Reported measurements

[lab-measured] SnTe (298 K): linear thermal expansion coefficient = 21 10⁻⁶/K